- ThO2 (film, at 215 nm, 71.3 nm film, graded-index model with dispersion formula): extinction coefficient (measured) 0.03
- Cu (at 1000 nm, bulk): extinction coefficient (measured) 6.9334
- C (at 488 nm, graphite, along c): extinction coefficient (measured) 0.64
- GaAs (at 800 nm): extinction coefficient (measured) 0.09
- Au (film, at 10000 nm, thick annealed film): extinction coefficient (measured) 53.4
- Au (at 650 nm, 298 K): extinction coefficient (measured) 3.15
- Ag (at 500 nm): extinction coefficient (measured) 3.12
- Cu (at 550 nm): extinction coefficient (measured) 2.46